formula	effective paramagnetic moment (measured) [μB]
N2H6UF7 (for U)	1.67
Co2O3 (for Co, 293 K)	2.3
La0.952Mn0.952O3 (R-3c, rhombohedral perovskite, for Mn)	6.1
Tb2(SO4)3(H2O)8 (for Tb)	9.75
Cs2CuCl4 (for Cu, 298 K)	1.92
FeS (stoichiometric, Curie-Weiss fit, for Fe)	5.5
ReI2 (for Re)	0.5
NdAlO3 (Curie-Weiss fit 80-300 K, for Nd)	3.62
PrNi2 (Fd-3m, C15, for Pr)	3.57
YbBe13 (Fm-3c, NaZn13 type, for Yb)	4
K2PbCo(NO2)6 (low-spin Co(II), for Co)	1.8
Nd (α, for Nd, 35 to 300 K)	3.3
YbRh2Zn20 (Fd-3m, CeCr2Al20 type, approximate, high-temperature, for Yb)	4.5
DyCo2Si2 (I4/mmm, for Dy)	10.5
MoCl5 (for Mo)	1.7
Tm (for Tm)	7.62
PrOs2Si2 (for Pr)	3.53
U0.6Gd0.4Ga2 (P6/mmm, AlB2 type, average over U and Gd atoms)	5
EuPdSn (Pnma, TiNiSi type, for Eu)	8.27
NOOsF6 (from Curie-Weiss law, for Os)	3.36
Cs2CoCl4 (for Co, 80 K)	4.5
K2MoCl6 (for Mo, 298 K)	2.28
PrB4 (P4/mbm, UB4 type, for Pr)	3.53
GdBa2Cu3O7 (ceramic, normal state, 315 mT, oxygen content given only as O(9-y), for Gd)	8.3
Eu (Im-3m, for Eu)	8
CoSe2 (Pa-3, pyrite, Curie-Weiss fit at high temperatures, for Co)	1.76
U0.97Gd0.03Al2 (for Gd)	8.9
K3Mn(CN)6(H2O)3 (low spin, for Mn)	3.18
MgGa1.5Mn0.5O4 (for Mn)	4.61
U(SO4)2 (for U)	3.2
U0.90Gd0.10Al2 (for Gd)	8.3
CoCl2(NH3)2 (β, for Co)	5.41